composition & method & superconducting temperature [K] \\
\hline
Bi2Sr2CaCu2O8.160 (film, optimally doped; oxygen content set as 0.160) & experiment & 89 \\
Nb3Ge (Pm-3n, film, A15, sputtered film, transition width 3.4 K) & experiment & 21.6 \\